Ag19I15P2O7 (for Ag) by measurement -> activation energy of ionic conduction 3.3 kcal/mol